Reported measurements

Ho (4d, spin-orbit pair not separated, for Ho) | experimental | core-level binding energy 160 eV
Pt (4d5/2, for Pt) | experimental | core-level binding energy 315 eV
Se (amorphous, Se 3d, for Se) | experimental | core-level binding energy 55 eV
SnO2 (Sn 3d5/2, for Sn) | experimental | core-level binding energy 486.6 eV
SiO2 (amorphous, film, 2p, component for 144 deg Si-O-Si angle, film on Si, for Si) | experimental | core-level binding energy 103.02 eV
V2O5 (1s, bulk sample, for O) | experimental | core-level binding energy 529.8 eV
WS2 (film, 2p3/2, for S) | experimental | core-level binding energy 161.88 eV
FeS2 (Pa-3, pyrite, 2p3/2, for S) | experimental | core-level binding energy 162.6 eV
Ge (3d, for Ge) | experimental | core-level binding energy 29.3 eV
Sb2O3 (3d5/2, for Sb) | experimental | core-level binding energy 530.3 eV
CsCl (4d5/2, for Cs) | experimental | core-level binding energy 76.1 eV
CaSb2O6 (P-31m, powder, hexagonal, P-31m, 3d5/2, doped with 2 mol% Mn4+, for Sb) | experimental | core-level binding energy 529.3 eV